| formula | refractive index, lab-measured |
|---|---|
| Ba0.39Sr0.61Nb2O6 (at 488 nm) | 2.3 |